SrI2 (298 K) was studied experimentally, and its formation enthalpy equals -558.1 kJ/mol. As measured, Li2O (298 K) is found to have a formation enthalpy of -599 kJ/mol. As measured, NbO2 (298 K) is found to have a formation enthalpy of -795 kJ/mol. K2Si4O9 (triclinic, 298 K) was studied experimentally, and its formation enthalpy equals -4315.8 kJ/mol. As measured, Cu9TlS5 (298 K) is found to have a formation enthalpy of -371.8 kJ/mol. As measured, NaNH4HPO4(H2O)4 (298 K) is found to have a formation enthalpy of -2852 kJ/mol. UO2SO4(H2O)3 (298 K) was studied experimentally, and its formation enthalpy equals -2754 kJ/mol. As measured, BiSe (298.15 K) is found to have a formation enthalpy of -48.1 kJ/mol. As measured, WCl6 (298 K) is found to have a formation enthalpy of -602.5 kJ/mol. As measured, PbSe (cubic, 298 K) is found to have a formation enthalpy of -100 kJ/mol. CeMg (β) was studied experimentally, and its formation enthalpy equals -16 kJ/mol. Pb3(VO4)2 (298 K) was studied experimentally, and its formation enthalpy equals -2374 kJ/mol. As measured, SiO2 (crII, 298.15 K) is found to have a formation enthalpy of -910.7 kJ/mol. As measured, Ba(ClO3)2 (298 K) is found to have a formation enthalpy of -762.7 kJ/mol. As measured, HgS (β) is found to have a formation enthalpy of -54 kJ/mol. As measured, AgI (iodargyrite, 298 K) is found to have a formation enthalpy of -61.84 kJ/mol. As measured, Mg7Si2O8(OH)6 (phase A, 298 K) is found to have a formation enthalpy of -6935 kJ/mol. As measured, Ag2Se (α, selected value from high-temperature and solubility measurements, 298.15 K) is found to have a formation enthalpy of -40.1 kJ/mol. AlOOH (diaspore, 298.15 K) was studied experimentally, and its formation enthalpy equals -1001.3 kJ/mol. MgCl2 (298.15 K) was studied experimentally, and its formation enthalpy equals -641.32 kJ/mol. As measured, P (red, relative to white P) is found to have a formation enthalpy of -18 kJ/mol. Si2N2O (sinoite, 298.15 K) was studied experimentally, and its formation enthalpy equals -925 kJ/mol. Ta2O5 (orthorhombic, 298 K) was studied experimentally, and its formation enthalpy equals -2044 kJ/mol. Ba3PuO6 (298.15 K) was studied experimentally, and its formation enthalpy equals -2997 kJ/mol. As measured, HfC (fcc) is found to have a formation enthalpy of -209.7 kJ/mol. Ag2O2 (298 K) was studied experimentally, and its formation enthalpy equals -24.7 kJ/mol. As measured, TaC0.988 (298 K) is found to have a formation enthalpy of -145 kJ/mol. VI2 (298 K) was studied experimentally, and its formation enthalpy equals -263.59 kJ/mol. As measured, HgLi is found to have a formation enthalpy of -88 kJ/mol. OsS2 (cubic, 298 K) was studied experimentally, and its formation enthalpy equals -145 kJ/mol. As measured, VO (Fm-3m, B1, 298 K) is found to have a formation enthalpy of -410 kJ/mol. K2O (298 K) was studied experimentally, and its formation enthalpy equals -363.2 kJ/mol.